Experimental results

Measurements on CeIrIn5 (bulk transition, ambient pressure) yield a superconducting temperature of 0.4 K.
By experiment, one obtains for (Mo0.6Ru0.4)80P20 (amorphous, metallic glass) a superconducting temperature of 6.18 K.
By experiment, one obtains for TaSSe (1T) a superconducting temperature of 3.5 K.
Measurements on V1.86Ta0.14Hf0.79 (Fd-3m, C15, nominal Hf-deficient composition) yield a superconducting temperature of 10 K.
Measurements on YBa2Cu3O7 (orthorhombic, printed as O7-x, x near 0) yield a superconducting temperature of 93 K.
By experiment, one obtains for Re70Mo30 (amorphous, film, sputtered) a superconducting temperature of 7.62 K.
Measurements on TlSr2Ca0.5Pr0.5Cu2O7 (ceramic, 1212, zero resistance, minor 1201 phase present) yield a superconducting temperature of 77 K.
Measurements on YBaSrCu3O7 yield a superconducting temperature of 84 K.
By experiment, one obtains for Sn0.6Mo3S4 (upper end of transition, lower end 13.93 K; sample I) a superconducting temperature of 14.45 K.
Measurements on Sr4V2O6Fe2As2 (42622 type) yield a superconducting temperature of 37 K.
By experiment, one obtains for Li0.45NbO2 (powder, onset, partial superconducting volume fraction) a superconducting temperature of 5.5 K.
Measurements on Y1.2Mo6S8 (hR15) yield a superconducting temperature of 3 K.
Measurements on EuFe2(As0.7P0.3)2 (transition midpoint) yield a superconducting temperature of 10.5 K.
By experiment, one obtains for Bi2Sr2CaCu2O8 (Bi-2212, approximate value) a superconducting temperature of 85 K.
By experiment, one obtains for V3Al (Pm-3n, A15) a superconducting temperature of 13 K.
Measurements on Bi2Sr2CaCu2O8 (nominal oxygen content) yield a superconducting temperature of 90 K.
By experiment, one obtains for Nb3Ge (Pm-3n, film, A15, sputtered) a superconducting temperature of 23.2 K.
By experiment, one obtains for Nb3Ge (Pm-3n, A15, approximate, metastable, not exactly 3:1 stoichiometry) a superconducting temperature of 23 K.
By experiment, one obtains for Nb3Ge (Pm-3n, film, A15, onset, approximate, about 26 at% Ge) a superconducting temperature of 21 K.
Measurements on Nb2SC (C content x = 0.8-1) yield a superconducting temperature of 5 K.
Measurements on Zn yield a superconducting temperature of 0.905 K.
Measurements on Mo80P10B10 (amorphous, melt-quenched metallic glass) yield a superconducting temperature of 9 K.
By experiment, one obtains for Rh4Sn13Sr3 (cP40) a superconducting temperature of 4.3 K.
By experiment, one obtains for Mo3Tc a superconducting temperature of 15 K.
By experiment, one obtains for YBa2Cu3O7 (nominal O7-x) a superconducting temperature of 90 K.
By experiment, one obtains for WC (cubic, cubic form made by rapid quenching of the melt) a superconducting temperature of 10 K.
Measurements on CeCu2Si2 (polycrystal) yield a superconducting temperature of 0.56 K.
By experiment, one obtains for TiRuP a superconducting temperature of 1.33 K.
Measurements on TlSr2Ca0.5Y0.5Cu2O7 (P4/mmm, highest Tc) yield a superconducting temperature of 90 K.
Measurements on La3Ga (Cu3Au type) yield a superconducting temperature of 5.84 K.
Measurements on Tl0.6Pb0.2Bi0.2Sr1.8Ba0.2Ca2Cu3O9 (Tl-1223, Ag-sheathed tape, oxygen content 9+delta) yield a superconducting temperature of 110 K.
By experiment, one obtains for Nb82Si18 (Pm-3n, A-15, quenched) a superconducting temperature of 4.4 K.